| composition | unit cell, experimental |
|---|---|
| PoHg (fcc) | a = 6.25 Å |